compound, source, melting point [°C]
"MnFe2O4 (Fd-3m, inverse spinel)", experimental, 1571
TiC (cubic), experimental, 3065
Fe (α), experimental, 1535
Na3AlF6, experimental, 1001